{"formula": "Ni3Al", "source": "experimental", "elastic constant C11 [GPa]": 224}
{"formula": "Mg (hexagonal, adiabatic, 298 K)", "source": "experimental", "elastic constant C11 [GPa]": 59}
{"formula": "CdS (hexagonal, 298 K)", "source": "experimental", "elastic constant C11 [GPa]": 84.31}
{"formula": "Re (hexagonal, 298 K)", "source": "experimental", "elastic constant C11 [GPa]": 612.5}
{"formula": "SiC (hexagonal)", "source": "experimental", "elastic constant C11 [GPa]": 502}
{"formula": "Mg1.84Fe0.16SiO4 (olivine, 298 K)", "source": "experimental", "elastic constant C11 [GPa]": 319}
{"formula": "CdTe (cubic, 300 K)", "source": "experimental", "elastic constant C11 [GPa]": 53.3}
{"formula": "Al2O3 (298 K)", "source": "experimental", "elastic constant C11 [GPa]": 495}
{"formula": "KBr (673 K)", "source": "experimental", "elastic constant C11 [GPa]": 26}
{"formula": "Th (200 K)", "source": "experimental", "elastic constant C11 [GPa]": 76.55}
{"formula": "SiO2 (quartz, 298 K)", "source": "experimental", "elastic constant C11 [GPa]": 86.05}
{"formula": "Ge (Fd-3m, diamond, 300 K)", "source": "experimental", "elastic constant C11 [GPa]": 129.11}
{"formula": "Cr (77 K)", "source": "experimental", "elastic constant C11 [GPa]": 391}
{"formula": "AgBr (298 K)", "source": "experimental", "elastic constant C11 [GPa]": 56}
{"formula": "MgO (adiabatic, 298 K)", "source": "experimental", "elastic constant C11 [GPa]": 297.1}
{"formula": "NaI (Fm-3m, rocksalt)", "source": "experimental", "elastic constant C11 [GPa]": 30.2}